composition & method & melting point [°C] \\
\hline
SbCl3 & experiment & 73 \\
KPb2Br5 & experiment & 380 \\
Co3Si & experiment & 1210 \\
Si & experiment & 1420 \\
S (monoclinic β) & experiment & 120 \\
Rb0.6K0.4Cl (solid solution at melting minimum) & experiment & 715 \\
PbS & experiment & 1120 \\
Ti3Au & experiment & 1390 \\
FeCl3 & experiment & 308 \\
TaN & experiment & 3090 \\
Na2SiO3(H2O)9 & experiment & 40 \\
PoCl4 (in chlorine atmosphere) & experiment & 300 \\
CsF(HF)2 & experiment & 50 \\
Mn9Si2 (incongruent (peritectic)) & experiment & 1060 \\
Cu5Sb2 & experiment & 682 \\
TiSi2 (congruent) & experiment & 1500 \\
Be12Nb (tetragonal) & experiment & 1670 \\
Sn (rounded to nearest 10 C) & experiment & 230 \\
CaAl12O19 (incongruent) & experiment & 1900 \\
CdCl2 (hexagonal) & experiment & 570 \\
(NPF2)4 & experiment & 32 \\
SF5OF & experiment & -86 \\
TiCu4 (β, incongruent, peritectic) & experiment & 870 \\
W2C0.86 (congruent, 30 at.% C) & experiment & 2800 \\